Q: What density has been measured for AlO(OH) (diaspore)?
A: 3.4 g/cm³.